{"formula": "SiO2 (amorphous, fused silica)", "source": "lab-measured", "Abbe number": 68}
{"formula": "LiF", "source": "lab-measured", "Abbe number": 99.2}
{"formula": "ZnSe (infrared, 8-12 micron band)", "source": "lab-measured", "Abbe number": 58}
{"formula": "GaAs (infrared Abbe number (n4-1)/(n4-n10), from indices at 4 and 10 um, not visible)", "source": "lab-measured", "Abbe number": 80.1}